{"formula": "BaO (Fm-3m, rock salt, Hill average of single-crystal elastic constants, elastic, 298 K)", "source": "experimental", "Debye temperature [K]": 291}
{"formula": "K (elastic, 298 K)", "source": "experimental", "Debye temperature [K]": 92}